compound	refractive index (measured)
CuGaSe2 (at 1000 nm, tetragonal, along c)	2.9
AgGaS2 (at 633 nm, in the basal plane)	2.6